formula	Debye temperature (experimental) [K]
Zn (approximate, from heat capacity fit, calorimetric)	308
V (limit T to 0 K, calorimetric)	399
Th (Debye fit near T = 0.3 theta, calorimetric)	163
Kr (solid, fit at T near theta/2, calorimetric)	60
Co2SiO4 (derived from measured elastic moduli at T, elastic, 300 K)	551
Au (fit at T near theta/2, calorimetric)	180
C (graphite, for T near half the Debye temperature, calorimetric)	760
Na	152
Nd3Ga5O12 (Ia-3d, garnet, cubic, Hill average of single-crystal constants, elastic, 293 K)	512
MgO (polycrystal, low-temperature limit, from phonon density of states)	935
Ni (derived from measured sound speeds, elastic)	443
Cd (polycrystal, from room-temperature elastic constants, elastic, 298 K)	168